[experimental] Mo6S8 (R-3, Chevrel phase, average of four intracluster distances, for Mo-S): bond length = 2.4 Å
[experimental] Li3AlN2 (antifluorite-type, for Al-N): bond length = 1.9 Å
[experimental] K (Im-3m, bcc (A2), for K-K, 293 K): bond length = 4.6 Å
[experimental] K2ReH9 (average of terminal Re-H bonds, for Re-H): bond length = 1.7 Å
[experimental] YBa2Cu3O6.35 (P4/mmm, tetragonal, Ba-O(1) bond, for Ba-O): bond length = 2.8 Å
[experimental] NiO (Fm-3m, rock-salt, for Ni-O): bond length = 2.1 Å
[experimental] LiAg3O2 (Ibam, for Ag-O): bond length = 2.2 Å
[experimental] KNaFeSi4O10 (P-1, phenaxite, shortest of several, for Fe-O): bond length = 2 Å
[experimental] CaIn2 (P63/mmc, CaIn2 type, for Ca-In): bond length = 3.2 Å
[experimental] NiSi2 (bulk, for Ni-Si): bond length = 2.3 Å
[experimental] N2O4 (monoclinic, unstable form, for N-O): bond length = 1.2 Å
[experimental] Cu2Mg (Fd-3m, Cu2Mg type (C15), for Cu-Cu): bond length = 2.5 Å